Values from experiment

## InP
Experimental results
band gap: 1.42 eV

## InP (77 K)
Experimental results
band gap: 1.42 eV